Laboratory data

## PbAl2(CO3)2(OH)4(H2O)2 (at 589 nm, dundasite, middle principal value)
Lab-measured results
refractive index: 1.716